{"formula": "NiSi2 (film, at 344.4 nm, polycrystalline film)", "source": "lab-measured", "refractive index": 1.752}
{"formula": "Be3Al2Si6O18 (at 589 nm, beryl, emerald, along c)", "source": "lab-measured", "refractive index": 1.573}
{"formula": "SiO2 (C2/c, at 589 nm, coesite, mean index)", "source": "lab-measured", "refractive index": 1.59}
{"formula": "SiO2 (at 589 nm, crystalline, 4-coordinated Si, mean over crystal directions if anisotropic)", "source": "lab-measured", "refractive index": 1.547}
{"formula": "BeCaF4 (at 589 nm, least principal value)", "source": "lab-measured", "refractive index": 1.388}
{"formula": "NaCl (film, approximate)", "source": "lab-measured", "refractive index": 1.5}
{"formula": "Si (infrared window)", "source": "lab-measured", "refractive index": 3.4}
{"formula": "NH4H2PO4 (at 589.3 nm, along c, 293 K)", "source": "lab-measured", "refractive index": 1.4787}
{"formula": "Fe3(PO4)2(H2O)8 (C2/m, at 589 nm, vivianite, greatest principal value)", "source": "lab-measured", "refractive index": 1.6294}
{"formula": "Ca2BAsO4(OH)4 (at 589 nm, cahnite, along c)", "source": "lab-measured", "refractive index": 1.663}
{"formula": "KNbO3 (at 632.8 nm, n1, middle principal value)", "source": "lab-measured", "refractive index": 2.2801}
{"formula": "InAs", "source": "lab-measured", "refractive index": 3.428}
{"formula": "AlPO4(H2O)2 (at 589 nm, greatest principal value)", "source": "lab-measured", "refractive index": 1.593}
{"formula": "CdS (P63mc, at 10000 nm, wurtzite, along c)", "source": "lab-measured", "refractive index": 2.3}
{"formula": "SiO", "source": "lab-measured", "refractive index": 1.96}
{"formula": "(NH4)2Zn(SO4)2(H2O)6 (at 589 nm, least principal value)", "source": "lab-measured", "refractive index": 1.4888}
{"formula": "CaF2 (at microwave frequency, not optical)", "source": "lab-measured", "refractive index": 2.6}
{"formula": "Ta2O5 (film, at 500 nm)", "source": "lab-measured", "refractive index": 2.07}
{"formula": "CdTe (ceramic, at 10000 nm, 293 K)", "source": "lab-measured", "refractive index": 2.67}
{"formula": "MgPt(CN)4(H2O)7 (at 656 nm, tetragonal, along c)", "source": "lab-measured", "refractive index": 1.905}
{"formula": "Ca5(PO4)3F (apatite, single value for birefringent gem)", "source": "lab-measured", "refractive index": 1.64}
{"formula": "La2O3 (amorphous, film, at 330 nm, substrate 300 C)", "source": "lab-measured", "refractive index": 1.98}
{"formula": "KCrO3F (tetragonal, along c)", "source": "lab-measured", "refractive index": 1.644}
{"formula": "KClO4 (Pnma, at 589 nm, orthorhombic, least principal value)", "source": "lab-measured", "refractive index": 1.4731}
{"formula": "Ge (at 4000 nm)", "source": "lab-measured", "refractive index": 4.02}
{"formula": "Ba2Ti(SiO4)2 (at 589 nm, middle principal value)", "source": "lab-measured", "refractive index": 1.775}
{"formula": "SiO2 (at 1000 nm, α, quartz, along c)", "source": "lab-measured", "refractive index": 1.5438}
{"formula": "LiNH4SO4 (at 670.8 nm, middle principal value, 298 K)", "source": "lab-measured", "refractive index": 1.437}
{"formula": "BaTiSi3O9 (at 589 nm, benitoite, birefringent, single value)", "source": "lab-measured", "refractive index": 1.76}
{"formula": "NaCe(SO4)2 (at 589 nm, least principal value)", "source": "lab-measured", "refractive index": 1.624}
{"formula": "Na2SiO3(H2O)9 (Ibca, at 589 nm, orthorhombic, least principal value)", "source": "lab-measured", "refractive index": 1.451}
{"formula": "FeO(OH) (at 589 nm, lepidocrocite (γ), least principal value)", "source": "lab-measured", "refractive index": 1.94}